Experimental results

composition & method & isomer shift [mm/s] \\
\hline
EuGd2S4 (151Eu, Eu2+, against Eu2O3, for Eu, 298 K) & experiment & -12 \\